The bandgap is 0.27 eV for NiS2 and 0 eV for CuSSe.